Researchers measured BeBr2 (298 K) and found that its density is 3.5 g/cm³.

Researchers measured As3S5AlCl4 (calculated from X-ray cell) and found that its density is 2.64 g/cm³.

Researchers measured Cs (Im-3m, bcc) and found that its density is 1.904 g/cm³.

Researchers measured Y (P63/mmc, hcp, 293 K) and found that its density is 4.47 g/cm³.

When HgTe (F-43m, zincblende, calculated from unit cell) is measured, the density is 8.12 g/cm³.

Researchers measured Tm (P63/mmc, close-packed hexagonal, 297 K) and found that its density is 9.321 g/cm³.

Researchers measured VOCl (298 K) and found that its density is 3.44 g/cm³.

Researchers measured InAs (F-43m, sphalerite) and found that its density is 5.66 g/cm³.

When KInSn2S6 (trigonal, calculated from X-ray cell) is measured, the density is 3.498 g/cm³.

When BaFe12O19 is measured, the density is 5.3 g/cm³.

When BaTi4O9 (orthorhombic, calculated from X-ray cell) is measured, the density is 4.522 g/cm³.

Researchers measured Zr (α hexagonal) and found that its density is 6.5 g/cm³.